Measured properties

Task: give the experimental result for AlSb (F-43m, zincblende).
Answer: melting point 1335 K

Q: What melting point has been measured for FeI2?
A: 863 K.

Task: give the experimental result for Si3O2Br8.
Answer: melting point 290.6 K

Task: give the experimental result for SO2.
Answer: melting point 200.75 K

Q: What melting point has been measured for Hg3Ga2Te6?
A: 980 K.

Q: What melting point has been measured for H2O (ice, freezing point, IPTS-68 scale)?
A: 273.15 K.

Task: give the experimental result for Ar (solid, approximate value).
Answer: melting point 84 K

Q: What melting point has been measured for Nb (Im-3m, bcc)?
A: 2740 K.

Task: give the experimental result for NaHg4 (incongruent).
Answer: melting point 430.2 K

Q: What melting point has been measured for Si4F10?
A: 340 K.

Task: give the experimental result for CaFe2O4.
Answer: melting point 1513 K

Q: What melting point has been measured for ErCrO3 (Pnma, orthorhombic, approximate)?
A: 2600 K.